Laboratory data

Task: give the experimental result for CdGeAs2 (I-42d, at 2300 nm, chalcopyrite, in the basal plane).
Answer: refractive index 3.6076

Q: What refractive index has been measured for Al2SiO5 (P-1, at 589 nm, kyanite, average over directions)?
A: 1.72.